Experimental results

Measurements on Fe (293 to 1073 K) yield a linear thermal expansion coefficient of 14.6 10⁻⁶/K.
By experiment, one obtains for Zn (distilled, 313 K) a linear thermal expansion coefficient of 29.18 10⁻⁶/K.
By experiment, one obtains for BeO (P63mc, ceramic, wurtzite, 99.5% purity, 298 to 673 K) a linear thermal expansion coefficient of 8 10⁻⁶/K.
By experiment, one obtains for Al2O3 (ceramic, 99.5% alumina, 298 to 573 K) a linear thermal expansion coefficient of 6.7 10⁻⁶/K.